Reported measurements

In the laboratory, IrAsSe (pyrite-type derivative, 298 K) shows a density of 10.97 g/cm³.

In the laboratory, Pb4Sb2S7 (meneghinite, natural mineral, from specific gravity) shows a density of 6.4316 g/cm³.

According to lab measurements, Nb2O5 (Pbam, T (orthorhombic)) has a density of 5.236 g/cm³.

According to lab measurements, CaMg2Cl6(H2O)12 (tachyhydrite) has a density of 1.664 g/cm³.